As measured, Co2SiO4 (olivine, 298 K) is found to have an elastic constant C22 of 194.7 GPa.
La2CuO4 (298 K) was studied experimentally, and its elastic constant C22 equals 171.2 GPa.
As measured, KNbO3 is found to have an elastic constant C22 of 270 GPa.
NaMgF3 (orthorhombic perovskite, 298 K) was studied experimentally, and its elastic constant C22 equals 147.3 GPa.
As measured, FeSO4(H2O)7 (monoclinic, monoclinic, unique axis along z) is found to have an elastic constant C22 of 36 GPa.
As measured, (NH4)2BeF4 (230 K) is found to have an elastic constant C22 of 23.17 GPa.
FeSiO3 (ferrosilite, 298 K) was studied experimentally, and its elastic constant C22 equals 136 GPa.
As measured, KAl3Si3O10(OH)2 (muscovite, 298 K) is found to have an elastic constant C22 of 178 GPa.